[measured] MnS (fcc magnetic ion lattice): Curie-Weiss temperature = -528 K
[measured] SmNiGe2 (Cmcm, CeNiSi2 type): Curie-Weiss temperature = -22 K